Si (Fd-3m, diamond structure) by measurement -> linear thermal expansion coefficient 3 10⁻⁶/K
MgAl2O4 (ceramic, spinel, commercial ceramic, nominal composition, density 3.3 g/cm3, 293 to 1273 K) by measurement -> linear thermal expansion coefficient 8.3 10⁻⁶/K
Rh (powder, 825 K) by measurement -> linear thermal expansion coefficient 10.88 10⁻⁶/K
LiAlSiO4 (β-eucryptite, along c, 296 to 920 K) by measurement -> linear thermal expansion coefficient -18.4 10⁻⁶/K
Mg2Si (polycrystal, 523 to 873 K) by measurement -> linear thermal expansion coefficient 16 10⁻⁶/K
VC0.87 (mean linear coefficient) by measurement -> linear thermal expansion coefficient 9 10⁻⁶/K
Al2O3 (ceramic, not stated whether mean up to T, 773 K) by measurement -> linear thermal expansion coefficient 7.6 10⁻⁶/K
Al2O3 (along a, 294 K) by measurement -> linear thermal expansion coefficient 4.3 10⁻⁶/K